Values from experiment

By experiment, one obtains for CuInSe2 a microindentation hardness of 260 kgf/mm².

By experiment, one obtains for HfSi2 (orthorhombic) a microindentation hardness of 865 kgf/mm².

Measurements on Fe0.98Ge0.02 (α solid solution, heat treated at 1000 C) yield a microindentation hardness of 120 kgf/mm².

Measurements on FeB yield a microindentation hardness of 1650 kgf/mm².